CsRh(SO4)2(H2O)12 was studied experimentally, and its melting point equals 111 °C. As measured, Tl2MoO4 is found to have a melting point of 612 °C. CaMg(SiO3)2 (pyroxene) was studied experimentally, and its melting point equals 1390 °C. K2UCl6 was studied experimentally, and its melting point equals 605 °C. Os2Si3 (congruent) was studied experimentally, and its melting point equals 1840 °C. PrSi2 (tetragonal) was studied experimentally, and its melting point equals 1710 °C. Fe0.95O (wüstite) was studied experimentally, and its melting point equals 1370 °C. As measured, CuCdGaTe3 (F-43m, sphalerite, incongruent) is found to have a melting point of 897 °C.